{"formula": "BaTi4O9 (ceramic, orthorhombic, microwave frequency)", "source": "experimental", "static permittivity": 36}
{"formula": "Si (Fd-3m, diamond cubic, 0 K)", "source": "experimental", "static permittivity": 11.8}
{"formula": "Se (at 3 GHz, 298 K)", "source": "experimental", "static permittivity": 10.4}
{"formula": "CdS (hexagonal (6mm), constant strain, in the basal plane)", "source": "experimental", "static permittivity": 8}
{"formula": "SiO2 (amorphous, fused quartz, at microwave frequency)", "source": "experimental", "static permittivity": 3.8}
{"formula": "K0.25Na0.75NbO3 (orthorhombic, pseudocubic direction, unpoled, along [100], 298 K)", "source": "experimental", "static permittivity": 375}
{"formula": "Ba0.936Ca0.064Ti0.904Sn0.096O3 (ceramic, rhombohedral-orthorhombic-tetragonal phase boundary, 298 K)", "source": "experimental", "static permittivity": 5800}
{"formula": "Ca3ZrSi2O9 (ceramic, cuspidine, microwave frequency)", "source": "experimental", "static permittivity": 10.6}